Measured properties

SrF2 (at 500 Hz to 100 GHz, 300 K) | experimental | static permittivity 6.5
SiC (P63mc, 4H, in the basal plane) | experimental | static permittivity 9.7
SiO2 (amorphous, film, LPCVD from SiH4 + O2 at 450 C, undensified) | experimental | static permittivity 4.3
Ta2O5 (film, approximate value, capacitor dielectric film) | experimental | static permittivity 20
NaCl (bulk) | experimental | static permittivity 5.8
NiI2 (along c) | experimental | static permittivity 6.2
NaCl (10 kHz to 10 MHz, 358 K) | experimental | static permittivity 6
CaCO3 (component eps22, at 94 GHz, 298 K) | experimental | static permittivity 8.7
Ba2Ti9O20 (ceramic, microwave, dielectric resonator material) | experimental | static permittivity 40
Ca0.5Ba0.5(Sc0.5Nb0.5)O3 (ceramic, perovskite, microwave frequency) | experimental | static permittivity 47
Ba2NaNb5O15 (constant stress (free), at 1 kHz, along c) | experimental | static permittivity 42
ZrSiO4 (I41/amd, zircon, 298 K) | experimental | static permittivity 8.8